Measured properties

Researchers measured Li4GeS4 (orthorhombic) and found that its unit cell is c = 6.162 Å. When Pd2MnGe (Fm-3m, L21, 298 K) is measured, the unit cell is a = 6.174 Å. Researchers measured BaGdB9O16 (powder, hexagonal) and found that its unit cell is a = 7.797 Å, c = 15.474 Å. When CaPb3 (Pm-3m, L1_2) is measured, the unit cell is a = 4.89 Å. Researchers measured Gd(OH)2Cl (1s monoclinic) and found that its unit cell is c = 6.704 Å. When Al2Cu (Ω) is measured, the unit cell is a = 4.96 Å, b = 8.59 Å, c = 8.48 Å. Researchers measured Tl2Ba2CaCu2O8 (I4/mmm, O8+delta) and found that its unit cell is a = 3.855 Å, c = 29.318 Å. Researchers measured Sm2Ir2O7 (Fd-3m, pyrochlore) and found that its unit cell is a = 10.318 Å.